By experiment, one obtains for NaPS3 (amorphous, melt-quenched glass, for Na) an activation energy of ionic conduction of 0.54 eV.